Task: give the experimental result for CaMg(CO3)2 (R-3, dolomite).
Answer: elastic constant C13 57.4 GPa

Q: What elastic constant C13 has been measured for CO (β, 68 K)?
A: 0.95 GPa.